Measured properties

formula, source, unit cell
MnSiO3 (rhodonite), lab-measured, "b = 12.2 Å, c = 6.7 Å"
"YAu2Si2 (I4/mmm, powder, ThCr2Si2 type)", lab-measured, "a = 4.23 Å, c = 10.18 Å"
"As (orthorhombic, black phosphorus type)", lab-measured, c = 4.45 Å
AgO, lab-measured, "a = 5.85 Å, b = 3.48 Å, c = 5.5 Å"
"La4Ge3 (I-43d, Th3P4 type)", lab-measured, a = 9.36 Å
Y2WO6, lab-measured, "a = 11.35 Å, b = 5.33 Å, c = 7.59 Å"
K2Hg(BrO3)2(NO3)2, lab-measured, "a = 14.17 Å, b = 7.25 Å, c = 5.66 Å"
"HoTi2Ga4 (I4/mmm, YbMo2Al4 type)", lab-measured, "a = 6.71 Å, c = 5.48 Å"